According to lab measurements, PdF2 (for Pd) has an effective paramagnetic moment of 2.9 μB. According to lab measurements, CeRu2Si2 (I4/mmm, ThCr2Si2 type, approximate, Curie-Weiss form above 20 K, for Ce, along c) has an effective paramagnetic moment of 3 μB. According to lab measurements, NpSb2 (Cmce, LaSb2 type, for Np) has an effective paramagnetic moment of 2.87 μB. In the laboratory, TmRh4B4 (Curie-Weiss fit above Tc, for Tm) shows an effective paramagnetic moment of 7.51 μB. In the laboratory, Er3Ni7B2 (P63/mmc, for Ni) shows an effective paramagnetic moment of 1.21 μB. In the laboratory, Nd2Ir2O7 (pyrochlore, for Nd) shows an effective paramagnetic moment of 2.8 μB. According to lab measurements, ErMn2 (P63/mmc, hexagonal Laves C14, for Er) has an effective paramagnetic moment of 9.6 μB. In the laboratory, (NH4)2Ni(SO4)2(H2O)6 (for Ni, 80 K) shows an effective paramagnetic moment of 3.2 μB. In the laboratory, FeCl2 (Curie-Weiss fit above 100 K, for Fe) shows an effective paramagnetic moment of 5.38 μB. In the laboratory, (Cu0.6Zr0.4)95Fe5 (amorphous, 5 at.% Fe in Cu60Zr40 glass, for Fe) shows an effective paramagnetic moment of 0.8 μB. In the laboratory, Mn0.25TaS2 (fit above 650-700 K, for Mn) shows an effective paramagnetic moment of 5.6 μB. According to lab measurements, Yb2(SO4)3 (fit 293-673 K with temperature-independent term, for Yb) has an effective paramagnetic moment of 5.05 μB. In the laboratory, YbFe2Zn20 (Fd-3m, CeCr2Al20 type, approximate, high-temperature, for Yb) shows an effective paramagnetic moment of 4.5 μB. In the laboratory, Sm2O3 (body-centered cubic, for Sm) shows an effective paramagnetic moment of 1.5 μB. According to lab measurements, UCoGe (for U) has an effective paramagnetic moment of 1.93 μB. In the laboratory, CeCo4B (P6/mmm, CeCo4B type, for Co) shows an effective paramagnetic moment of 1.44 μB.